NaCa2Al5Si5O20(H2O)6 (thomsonite, approximate, natural mineral) | lab-measured | density 2.3 g/cm³
Ni (Fm-3m, fcc, X-ray density, 298 K) | lab-measured | density 8.895 g/cm³